{"formula": "Si (dilute, for Pt)", "source": "experimental", "activation energy of diffusion [kJ/mol]": 183}
{"formula": "KAlSi3O8 (K-feldspar, for Pb)", "source": "experimental", "activation energy of diffusion [kJ/mol]": 309}